formula	defect level above the valence band (experimental) [eV]
Si (donor-acceptor pair, for substitutional Pt-interstitial Pt pair)	0.43
GaN (donor, 0/+, for C_N-H_i complex)	0.15
SiC (P63mc, 6H, acceptor, one of three split levels, for Al)	0.28
GaN (P63mc, wurtzite, acceptor, Ga site, for Cd)	0.56
SiO2 (amorphous, film, hole trap, 0/+ transition, thermal activation energy including lattice relaxation, for O vacancy)	1.44
MgO (acceptor, hole release energy, for Mg vacancy)	1.6
SiC (film, 4H, boron-related hole trap, for B)	0.3
Si (amorphous, film, hydrogenated a-Si:H, electron irradiated, positively charged T3+ state, for dangling bond, 10 K)	0.55
CdSe (Fe2+ level, approximate, for Fe)	0.5
GaAs (acceptor, on As site, for Si)	0.035
GaN (acceptor, one of four Zn-related levels, for Zn)	0.57
GaSb (F-43m, acceptor, for Si)	0.0094